Reported measurements

CaI2 (hexagonal) by measurement -> melting point 783 °C
Ag6Si2S7 (congruent) by measurement -> melting point 735 °C
Gd2Te3 (orthorhombic) by measurement -> melting point 1260 °C
Dy2O3 by measurement -> melting point 2340 °C